Ag₃Sb
Energy gap: 0 eV

AgIn(WO₄)₂
Energy gap: 3.12 eV

Ag₂BaGeS₄
Energy gap: 2.12 eV

AgBr
Energy gap: 2.6 eV